Reported measurements

formula, source, activation energy of diffusion [eV]
"TiCuH1.4 (amorphous, for H, 150 to 207 K)", lab-measured, 0.09
"Fe (γ, for Nb)", lab-measured, 2.96
"C (covalent carbon, for C)", lab-measured, 7.0716
"Nb (bcc, self-diffusion, for Nb)", lab-measured, 3.62
"Al (for H, 843 to 903 K)", lab-measured, 0.52
"Si (for C, 1323 to 1673 K)", lab-measured, 3.1
"Zn (for Zn, in the basal plane, 513 to 683 K)", lab-measured, 1.09
"GaAs (rapid thermal processing, epitaxial layer without cap, for S, 1223 to 1323 K)", lab-measured, 2.6